Laboratory data

Experiments find that Ni (along [100], 298 K) has a saturation magnetostriction of -51 10⁻⁶.